RbI by measurement -> electronic permittivity 2.72
MgO (film, polycrystalline film, 85-95 nm, on Al) by measurement -> electronic permittivity 3